elemental terbium
Band-gap energy: 0 eV

Tc2Zr
Band-gap energy: 0 eV